Laboratory data

[measured] CdSiP2 (I-42d, chalcopyrite): hole mass = 0.7 m_e
[measured] InSb (F-43m, zincblende, split-off, 300 K): hole mass = 0.12 m_e
[measured] GaP (along [100], light holes): hole mass = 0.16 m_e
[measured] GaN (wurtzite): hole mass = 0.96 m_e